According to lab measurements, InSbSn (I41/amd, A5) has a superconducting temperature of 2.5 K.